LaNi5H0.5 (powder, hydrogen solid solution, ammonia-treated at 200 C) | experimental | unit cell a = 5.015 Å, c = 3.987 Å
Ni(BrO4)2(H2O)6 (P-3) | experimental | unit cell a = 7.874 Å, c = 5.423 Å